Table 1. Gap of some solids
Material	E_g (eV)
sodium metabismuthate	2.6
sodium iridate	0.42